| Compound | $E_g$ (eV) |
|---|---|
| CdGa2Se4 | 2.43 |
| Gd4GaSbS9 | 2.41 |